Task: give the experimental result for Tc6Zr (I-43m, A12).
Answer: superconducting temperature 9.7 K